Band gap
- BiTeBr: 0.62 eV
- Cs2AgSbBr6: 1.64 eV